formula, source, Young's modulus [GPa]
"ZrSiO4 (ceramic, zircon, monolithic, 1433 K)", measured, 188
"AlAs (along [011], 300 K)", measured, 117.9
"BeO (ceramic, 99.5% BeO, density 2.85 g/cm3, 298 K)", measured, 345
"Fe (polycrystal, α, bcc)", measured, 210